Experiments find that SiO2 (P42/mnm, stishovite, isothermal, K' fixed at 6, alternate fit) has a bulk modulus of 287 GPa. Experiment gives Nb (isothermal) a bulk modulus of 171 GPa. Experiment gives Fe2SiO4 (isothermal, isotropic average, 500 K) a bulk modulus of 131.7 GPa. Experiment gives Ca5(PO4)3(OH) (powder, hydroxyapatite) a bulk modulus of 82.6 GPa. Experiment gives Lu a bulk modulus of 47.6 GPa. Experiments find that K (4 K) has a bulk modulus of 3.66 GPa. Experiments find that VH0.5 (298 K) has a bulk modulus of 193.5 GPa. Experiment gives Pb a bulk modulus of 45.8 GPa. Experiments find that Al (99.996% purity) has a bulk modulus of 75.5 GPa. Experiments find that Zn (hexagonal, Reuss value from single-crystal elastic constants, 295 K) has a bulk modulus of 61.6 GPa. Experiment gives ZrMo2 (Fd-3m, C15, sample with 5% Mo second phase, 0.7% porosity) a bulk modulus of 200.4 GPa. Experiments find that Al(OH)3 has a bulk modulus of 49 GPa. Experiment gives NbC0.97 (polycrystal, hot-pressed, adjusted to zero porosity, 298 K) a bulk modulus of 296 GPa. Experiment gives SnS (α) a bulk modulus of 36.6 GPa. Experiment gives BaSO4 (barite, isotropic polycrystal average) a bulk modulus of 54.5 GPa. Experiment gives KCl (zero-temperature value, 0 K) a bulk modulus of 19.7 GPa. Experiments find that Hf3N4 (I-43d, cubic Th3P4 type, approximate, preliminary, pressure derivative fixed at 4) has a bulk modulus of 250 GPa. Experiment gives SiC (F-43m, zincblende) a bulk modulus of 224 GPa. Experiment gives B4C a bulk modulus of 248 GPa. Experiment gives Mg0.2Co0.2Ni0.2Cu0.2Zn0.2O (fcc lattice) a bulk modulus of 187.7 GPa. Experiments find that Ti45Zr20Be35 (amorphous) has a bulk modulus of 111.4 GPa. Experiments find that LiH (Fm-3m, NaCl structure) has a bulk modulus of 35.7 GPa. Experiments find that SiO2 (coesite, adiabatic, Voigt-Reuss-Hill average, 298 K) has a bulk modulus of 113.7 GPa. Experiments find that NaBr (Fm-3m, rock salt, isothermal, from single-crystal elastic constants, 295 K) has a bulk modulus of 19.3 GPa. Experiment gives NaNO3 (298 K) a bulk modulus of 25.8 GPa. Experiments find that NaCl (Fm-3m, NaCl structure, Murnaghan fit to 45 kbar) has a bulk modulus of 23.23 GPa. Experiment gives Cu0.706Zn0.294 (70-30 brass by weight) a bulk modulus of 108 GPa. Experiments find that Mg3.6Al0.8Si3.6O12 (majorite, K' assumed 4) has a bulk modulus of 159.8 GPa. Experiment gives MgO (Fm-3m, rock-salt) a bulk modulus of 153 GPa. Experiments find that BaSO4 (barite, adiabatic, 298 K) has a bulk modulus of 55 GPa. Experiment gives Pd (polycrystal) a bulk modulus of 176 GPa. Experiment gives YBa2Cu3O6.85 (calculated from measured elastic constants) a bulk modulus of 128 GPa.